Experimental results

When BaF2 (for F) is measured, the Frenkel pair formation energy is 180 kJ/mol.